[experimental] NpCo2Ge2 (I4/mmm, ThCr2Si2 type): unit cell = c = 9.56 Å
[experimental] SmRu3B2 (P6/mmm, hexagonal CeCo3B2 type): unit cell = c = 3 Å